Q: What Pockels coefficient has been measured for LiNbO3 (at 1550 nm, r33)?
A: 30.8 pm/V.

Q: What Pockels coefficient has been measured for GaAs (F-43m, zincblende, r41, clamped, at 900-1080 nm)?
A: 1.2 pm/V.

Q: What Pockels coefficient has been measured for GaAs (at 1000 nm, r41, wavelength approximate)?
A: -1.4 pm/V.

Task: give the experimental result for CsH2AsO4 (at 550 nm, r41, unclamped).
Answer: Pockels coefficient 14.8 pm/V

Q: What Pockels coefficient has been measured for (Sr0.5Ba0.5)Nb2O6 (effective r_c = (n3/n1)^3 r33 - r13, unclamped)?
A: 210 pm/V.

Task: give the experimental result for InP (F-43m, at 1306 nm, zincblende, r41).
Answer: Pockels coefficient 1.59 pm/V

Q: What Pockels coefficient has been measured for KH2PO4 (longitudinal field along z)?
A: 10.6 pm/V.

Task: give the experimental result for LiTaO3 (at 633 nm, trigonal 3m, effective rc = r33 - (no/ne)^3 r13, unclamped).
Answer: Pockels coefficient 22 pm/V

Q: What Pockels coefficient has been measured for ZnTe (F-43m, at 590 nm, zincblende, r41, unclamped)?
A: 4.45 pm/V.

Q: What Pockels coefficient has been measured for LiNbO3 (r33, approximate)?
A: 28 pm/V.

Task: give the experimental result for NH4H2PO4 (at 630 nm, r63, low frequency).
Answer: Pockels coefficient 7.85 pm/V

Q: What Pockels coefficient has been measured for NaBrO3 (at 633 nm, r41 (r123), unclamped, about 10 kHz)?
A: 0.57 pm/V.

Task: give the experimental result for ZnS (r41 = r52 = r63).
Answer: Pockels coefficient 2 pm/V

Q: What Pockels coefficient has been measured for Ba2NaNb5O15 (effective rc, unclamped)?
A: 34 pm/V.

Task: give the experimental result for KH2PO4 (r41, unclamped, 546-633 nm).
Answer: Pockels coefficient 8.6 pm/V

Task: give the experimental result for Ba5.37Na0.66Nb8.88Ti1.05O30 (tetragonal, r42, 298 K).
Answer: Pockels coefficient 68 pm/V

Task: give the experimental result for InP (at 1350 nm, r41).
Answer: Pockels coefficient 1.3 pm/V

Task: give the experimental result for KH2PO4 (r63, clamped, 546-633 nm).
Answer: Pockels coefficient 9.7 pm/V

Q: What Pockels coefficient has been measured for NH4H2PO4 (at 630 nm, r63, low frequency)?
A: -7.95 pm/V.

Task: give the experimental result for LiNbO3 (r51, unclamped).
Answer: Pockels coefficient 32.6 pm/V

Q: What Pockels coefficient has been measured for LiTaO3 (at 633 nm, effective rc = r33-(n1/n3)^3 r13, unclamped)?
A: 22 pm/V.

Q: What Pockels coefficient has been measured for Ba2NaNb5O15 (at 633 nm, orthorhombic, r51, clamped, about 100 MHz, 298 K)?
A: 95 pm/V.

Q: What Pockels coefficient has been measured for LiNbO3 (at 1150 nm, trigonal 3m, rc = r33 - (no/ne)^3 r13, unclamped)?
A: 19 pm/V.

Task: give the experimental result for NH4H2PO4 (at 546 nm, r63).
Answer: Pockels coefficient -8.5 pm/V